Experimental results

| compound | Knoop hardness [kgf/mm²], experimental |
|---|---|
| GaP | 840 |
| TaC | 2000 |
| SiO2 (quartz, perpendicular to x- and y-cut faces, 500 g load) | 741 |
| SiC (ceramic, commercial armour ceramic, density 3.13 g/cm3) | 2800 |
| KBr (100 g load) | 7 |
| SiC (298 K) | 2600 |
| ZnSe (300 K) | 150 |
| ZrO2 (HK 0.1) | 1500 |
| TlBr0.42I0.58 (cubic) | 40 |
| TaC ((001) face, along [1-10], 298 K) | 1500 |
| Zr0.88Y0.24O2.12 (Fm-3m, cubic, typically 12% yttria) | 1150 |
| SiC (ceramic, hot pressed, 100 g load, 297 K) | 2500 |
| Al (Fm-3m, (110) face, fcc, along [1-10]) | 16 |
| AlN (P63mc, wurtzite, 100 g load) | 1200 |
| SiC (α, approximate, 100 g load) | 2800 |
| CrB2 | 2010 |